Experimental results

- Ag (initial density of shock-compression samples): density (measured) 10.49 g/cm³
- NaAl(SO4)2(H2O)6 (tamarugite): density (measured) 2.05 g/cm³
- FeWO4 (P2/c, ferberite): density (measured) 7.5 g/cm³
- Ca2BaSi3O9 (P-1, walstromite, natural): density (measured) 3.67 g/cm³
- V2O3 (R-3c, karelianite, X-ray density from cell volume): density (measured) 5.021 g/cm³
- Sm (R-3m, α, rhombohedral): density (measured) 7.52 g/cm³
- NiSbS (ullmannite): density (measured) 6.7 g/cm³
- Lu (hexagonal, 293 K): density (measured) 9.849 g/cm³
- Pt0.826Rh0.174 (nominal 90 wt% Pt, 10 wt% Rh, 293 K): density (measured) 20 g/cm³
- CaMgSi2O6 (diopside, natural crystal with microfractures): density (measured) 3.22 g/cm³
- SiC (P63mc, 2H, 298 K): density (measured) 3.2187 g/cm³
- CuBr: density (measured) 5.05 g/cm³